composition	defect level above the valence band (experimental) [eV]
Si (double donor, ++/+ transition, negative-U center, for vacancy)	0.13
Ge (for Ga)	0.01
Si (level H143, slow-diffusing, for Hf)	0.24
Ge (double acceptor, first ionization, for Fe)	0.34
GaP (donor (0/+), substitutional on cation site, for Cr)	0.5
Ge (singly ionized level, for Cu)	0.044
InP (F-43m, acceptor, for Cd)	0.057
InP (acceptor, substitutional, for Fe, 1.3 K)	0.79